Laboratory data

TiO2 (at 15600 nm, reststrahlen peak maximum, 298 K) | measured | reflectance 85 %
Rh (film, at 1000 nm, evaporated) | measured | reflectance 85 %
Pb6Sn2FeSb2S14 (at 589 nm, potosiite, R1, minimum of bireflectance) | measured | reflectance 34.4 %
Mn7SiO12 (I41/acd, at 700 nm, braunite, R2, higher of two polarised values) | measured | reflectance 19.4 %